Task: give the experimental result for YNi2B2 (298 K).
Answer: unit cell a = 8.39 Å, b = 5.21 Å, c = 6.89 Å

Task: give the experimental result for LaTiO3 (powder, orthorhombic perovskite, 298 K).
Answer: unit cell a = 5.62 Å, b = 5.61 Å, c = 7.92 Å